When VBr3 (hexagonal) is measured, the standard entropy is 142 J/(mol K).
When Hg2Br2 (298 K) is measured, the standard entropy is 217.6 J/(mol K).
When Fe (α, cubic, 298 K) is measured, the standard entropy is 27.28 J/(mol K).
Researchers measured Pt (Fm-3m, fcc (A1), 298 K) and found that its standard entropy is 41.87 J/(mol K).
When GeTe (298 K) is measured, the standard entropy is 89.2 J/(mol K).
When KAl3Si3O10(OH)2 (muscovite, ordered, 298.15 K) is measured, the standard entropy is 287.7 J/(mol K).
When TiBr4 (298 K) is measured, the standard entropy is 243.63 J/(mol K).
When FeO(OH) (goethite, 298 K) is measured, the standard entropy is 60.3 J/(mol K).
Researchers measured Ca5(PO4)3(OH) (hydroxyapatite, 298 K) and found that its standard entropy is 398.74 J/(mol K).
When NaAlSiO4 (nepheline, 298 K) is measured, the standard entropy is 123 J/(mol K).
When CaF2 (Fm-3m, fluorite, 298.15 K) is measured, the standard entropy is 68.6 J/(mol K).
Researchers measured Nd2O3 (298 K) and found that its standard entropy is 158.6 J/(mol K).
When MoO2 (monoclinic, 298 K) is measured, the standard entropy is 46 J/(mol K).
When PbI2 (trigonal) is measured, the standard entropy is 175 J/(mol K).
When CaB4O7 is measured, the standard entropy is 134.72 J/(mol K).
When CsF (298 K) is measured, the standard entropy is 88.28 J/(mol K).
Researchers measured Ir (298 K) and found that its standard entropy is 35.5 J/(mol K).
When MgF2 (298.15 K) is measured, the standard entropy is 57.2 J/(mol K).
When Na4P2O7 (rhomb, 298 K) is measured, the standard entropy is 270.3 J/(mol K).
Researchers measured Hg2Cl2 (298 K) and found that its standard entropy is 195.9 J/(mol K).
Researchers measured AsS (C2/c, β, realgar, 298.15 K) and found that its standard entropy is 63.5 J/(mol K).
Researchers measured LaNi2 (298.15 K) and found that its standard entropy is 121.95 J/(mol K).
When Ba (α, 298.15 K) is measured, the standard entropy is 62.475 J/(mol K).
Researchers measured CsF (298 K) and found that its standard entropy is 93 J/(mol K).
Researchers measured Sc2O3 (298 K) and found that its standard entropy is 77 J/(mol K).
When ZnSiF6(H2O)6 (R-3, 298.15 K) is measured, the standard entropy is 437 J/(mol K).
When PuF6 (298 K) is measured, the standard entropy is 223 J/(mol K).
Researchers measured Ca (298.15 K) and found that its standard entropy is 41.6 J/(mol K).
When Ca4Al2(OH)14(H2O)6 (298 K) is measured, the standard entropy is 700 J/(mol K).
When CaMoO4 (298 K) is measured, the standard entropy is 122.6 J/(mol K).
Researchers measured Te (298 K) and found that its standard entropy is 49.61 J/(mol K).
When PdO (298.15 K) is measured, the standard entropy is 38.9 J/(mol K).